Experimental results

compound	density (lab-measured) [g/cm³]
TiCl3 (298 K)	2.7
SbF3 (Ama2, X-ray density)	4.4
Cu9S5 (digenite)	5.6
KMg3AlSi3O10F2 (fluorophlogopite, synthetic mica, given as specific gravity)	2.9
Na4P2O6(H2O)10 (monoclinic)	1.8
Se (monoclinic β)	4.5
ZrO2 (baddeleyite)	5.7
MgTiO3 (R-3, geikielite)	4
KMnO4 (orthorhombic crystals)	2.7
Fe3O4 (magnetite, printed as specific gravity)	5.2
Na2U3O10 (powder, rhombic)	6.9
Pb4In9S17 (orthorhombic)	6
LiZr2(PO4)3 (X-ray density)	3.2
MgSe (Fm-3m, rock salt)	4.2
NiCO3 (rhomb)	4.4
InSb (753 K)	5.8